formula	unit cell (measured)
BaNaPO4 (P-3m1)	a = 5.65 Å
Zr4Sn (Pm-3n, Cr3Si type)	a = 5.65 Å
ThB6 (Pm-3m, CaB6 type)	a = 4.11 Å
Li0.86Cu0.14NbO3 (R3c, powder, LiNbO3 type)	a = 5.15 Å, c = 13.87 Å
Na0.987Li0.013V2O5	a = 11.31 Å, b = 3.61 Å, c = 4.79 Å
Li2NaBP2O8 (triclinic)	a = 5.43 Å, b = 7.38 Å, c = 7.98 Å
Al2(SO4)3(H2O)16.4	a = 7.42 Å, b = 26.98 Å, c = 6.06 Å
Cu2HgSnTe4 (tetragonal)	c = 12.28 Å
TiHg (P4/mmm, AuCu (L1_0) type)	a = 3.01 Å, c = 4.04 Å
Zr2InC	a = 3.34 Å, c = 14.91 Å
Pb1.5U2O6.5 (cubic, pyrochlore-related)	a = 11.16 Å
Bi2Sr2CuO6	a = 3.79 Å, c = 24.62 Å
YF3 (orthorhombic)	a = 6.35 Å, b = 6.85 Å, c = 4.39 Å
Sr(Fe0.67W0.33)O3 (tetragonal perovskite)	a = 3.94 Å, c = 3.95 Å
Pd2MnGe (Fm-3m, L2_1, partially disordered)	a = 6.18 Å
NaPr9S2(SiO4)6 (hexagonal)	a = 9.81 Å, c = 6.9 Å
Mn3GaN0.4 (perovskite, 293 K)	a = 3.85 Å
MoPt2 (MoPt2 type (oI6))	a = 2.75 Å, b = 8.24 Å, c = 3.92 Å
Fe2O3 (δ, hexagonal)	a = 5.09 Å, c = 4.41 Å
TmAu2 (I4/mmm, MoSi2 type)	a = 3.65 Å, c = 8.9 Å
ScFeZn3O6 (R-3m, (1,3)-type)	a = 3.27 Å, c = 41.59 Å
Co2Ti1.25Al0.75 (Fm-3m, polycrystal, L21 Heusler)	a = 5.86 Å
K4Be3O5	a = 10.38 Å, b = 7.23 Å, c = 10.79 Å
Cu9Al4 (P-43m, Cu5Zn8 type)	a = 8.69 Å